Values from experiment

composition, source, resistivity [μΩ cm]
"Tl (electrical conductivity, 273 K)", measured, 14.1